As measured, Al (fcc, 873 K) is found to have a resistivity of 9.77 μΩ cm.

Ba (ideal, residual resistivity subtracted, 273 K) was studied experimentally, and its resistivity equals 36 μΩ cm.